Values from experiment

composition, source, Vickers hardness [GPa]
"Al2O3 (ceramic, >99.9% pure, density 3.96-3.98 g/cm3)", experimental, 19
Ta (293 K), experimental, 0.87
"ZrO2 (ceramic, tetragonal, 293 K)", experimental, 12
"Pd80Si20 (amorphous, 293 K)", experimental, 3.2
"MgO (Fm-3m, (111) face, rock-salt)", experimental, 9.6
TiN, experimental, 21
"TiC0.94 (Fm-3m, (100) face, B1, annealed at 2273 K for 2 h, load 0.1-0.2 kg)", experimental, 26
"Al8Mg5 (Fd-3m, 600 K)", experimental, 1.6